Measured properties

Sr5(PO4)3Cl (at 589 nm, in the basal plane) | experimental | refractive index 1.658
Rh(NH3)3(NO2)3 (second of two listed entries, middle principal value) | experimental | refractive index 1.732
NaCl (Fm-3m, at 1277 nm, rock salt) | experimental | refractive index 1.529
Sb2O3 (Pccn, at 589 nm, valentinite, greatest principal value) | experimental | refractive index 2.35
LaO(OH) (at 589 nm, mean index, hydrothermally grown) | experimental | refractive index 1.798
CaO (at 589 nm) | experimental | refractive index 1.838
TiO2 (at 633 nm, tetragonal, in the basal plane) | experimental | refractive index 2.584
AgGaS2 (at 600 nm, in the basal plane) | experimental | refractive index 2.569
K3Li2Nb5O15 (at 1064.2 nm, in the basal plane) | experimental | refractive index 2.2057
Na7(AsO4)2F(H2O)19 (at 535 nm, cubic, Tl light) | experimental | refractive index 1.4726
Mn5Si2O8(OH)2 (P21/c, at 589 nm, alleghanyite, least principal value) | experimental | refractive index 1.756
CaWO4 (at 589 nm, scheelite, greatest principal value) | experimental | refractive index 1.936
PbFCl (at 420 nm) | experimental | refractive index 2.15
NaAlSi2O6(H2O) (at 589 nm, analcite) | experimental | refractive index 1.4848
LiNbO3 (at 577 nm, doped 0.34 at% Nd, 2.56 mol% MgO, along c) | experimental | refractive index 2.2103
BaMgF4 (at 530 nm, middle principal value) | experimental | refractive index 1.467